{"formula": "Al", "source": "measured", "melting point [K]": 931.7}
{"formula": "Tl", "source": "measured", "melting point [K]": 570}
{"formula": "AlCl3", "source": "measured", "melting point [K]": 466}
{"formula": "ClF3 (solid, triple point)", "source": "measured", "melting point [K]": 196.84}
{"formula": "CdSnAs2", "source": "measured", "melting point [K]": 880}
{"formula": "Ni (A1)", "source": "measured", "melting point [K]": 1726}
{"formula": "Yb (bcc)", "source": "measured", "melting point [K]": 1097}
{"formula": "Th2S3 (column does not distinguish melting from decomposition)", "source": "measured", "melting point [K]": 2283}
{"formula": "Tl", "source": "measured", "melting point [K]": 576.7}
{"formula": "W2C (hexagonal)", "source": "measured", "melting point [K]": 3005}
{"formula": "CuNa2P2O7 (congruent)", "source": "measured", "melting point [K]": 922}
{"formula": "Co3(PO4)2", "source": "measured", "melting point [K]": 1433}
{"formula": "UN (cubic, congruent, under more than 2 atm nitrogen)", "source": "measured", "melting point [K]": 3123}
{"formula": "NaOH", "source": "measured", "melting point [K]": 592.2}
{"formula": "P3N3Br6 (cyclic trimer)", "source": "measured", "melting point [K]": 465}
{"formula": "S2Cl2", "source": "measured", "melting point [K]": 193}
{"formula": "BiI3 (R-3, rhombohedral, layered, congruent)", "source": "measured", "melting point [K]": 681}
{"formula": "P4 (III)", "source": "measured", "melting point [K]": 317.3}
{"formula": "UN", "source": "measured", "melting point [K]": 3030}
{"formula": "Bi", "source": "measured", "melting point [K]": 545}
{"formula": "ZnS", "source": "measured", "melting point [K]": 1991}
{"formula": "Zn4Sb3", "source": "measured", "melting point [K]": 841}
{"formula": "BH3CO", "source": "measured", "melting point [K]": 136.15}
{"formula": "MgSeO3", "source": "measured", "melting point [K]": 1063}
{"formula": "ZnSb (rhombic)", "source": "measured", "melting point [K]": 820}
{"formula": "Ce (beta, cubic)", "source": "measured", "melting point [K]": 1077}
{"formula": "Ta", "source": "measured", "melting point [K]": 3279}
{"formula": "RbBr", "source": "measured", "melting point [K]": 965}
{"formula": "NH4SCN", "source": "measured", "melting point [K]": 422}
{"formula": "IBr (orthorhombic)", "source": "measured", "melting point [K]": 313.15}
{"formula": "SnTe (Fm-3m, NaCl type)", "source": "measured", "melting point [K]": 1078}
{"formula": "Fe2Nb (P63/mmc, MgZn2 type, congruent)", "source": "measured", "melting point [K]": 1928}